Laboratory data

NaAl11O17 (β-Al2O3) by measurement -> unit cell a = 5.6 Å, c = 22.5 Å
UN0.96C0.04 by measurement -> unit cell a = 4.892 Å
Cs2Mo7O22 by measurement -> unit cell a = 21.54 Å, b = 5.537 Å, c = 18.91 Å
Zr0.5Hf0.5MgMo3O12 (powder, orthorhombic, 297 K) by measurement -> unit cell a = 9.577 Å, b = 9.49 Å, c = 13.182 Å